Laboratory data

Fe3W3N (eta-carbide type) by measurement -> Curie temperature 110 K
LaCoO3 (film, tensile-strained epitaxial film on LSAT(110)) by measurement -> Curie temperature 95 K
SrFe12O19 (M-type hexagonal ferrite) by measurement -> Curie temperature 723 K
Ni98.1Co0.5Cr1.1 (polycrystal) by measurement -> Curie temperature 590 K
YCo11Ti (I4/mmm, ThMn12 type) by measurement -> Curie temperature 1040 K
TbCo3B2 by measurement -> Curie temperature 35 K
Ba2NiReO6 (B-site ordered perovskite) by measurement -> Curie temperature 18 K
Gd (P63/mmc, hcp) by measurement -> Curie temperature 293 K
Fe0.741Pt0.259 (annealed) by measurement -> Curie temperature 353 K
TbMn1.6Fe0.4 (polycrystal, approximate, Tb sublattice ordering) by measurement -> Curie temperature 120 K
La0.65Ca0.35MnO3 (perovskite) by measurement -> Curie temperature 250 K
Li0.5Fe2.5O4 (P4332, ferrimagnetic) by measurement -> Curie temperature 923 K